Calcium bismuth titanate (CaBi₄Ti₄O₁₅) possesses a band gap of approximately 3.36 eV.

Calcium hexaboride (CaB₆) is a semiconductor whose band gap is about 1.0 eV.